Experimental results

composition, source, formation enthalpy [kcal/mol]
MgH2 (TiO2 type), lab-measured, -17.79
"LaSb (Fm-3m, NaCl type)", lab-measured, -70.8
CeS (298 K), lab-measured, -118
SrCO3 (crystalline), lab-measured, -279.2
"BrO2 (solid, 298 K)", lab-measured, 11.6
"YSb (Fm-3m, NaCl type)", lab-measured, -50
NH4H2PO4 (298 K), lab-measured, -346.75
Mg2C3 (298 K), lab-measured, 18
NbFe2 (298 K), lab-measured, -14.7
"Mg3Sb2 (α, 298 K)", lab-measured, -71.74
K2PtCl4 (298 K), lab-measured, -254.7
K2S2O8 (triclinic), lab-measured, -458.3
"ZrN (Fm-3m, NaCl type, 298 K)", lab-measured, -87.3
Ba(CN)2 (298 K), lab-measured, -52.2
RuSi (298 K), lab-measured, -15.9
MgF2 (298 K), lab-measured, -263.8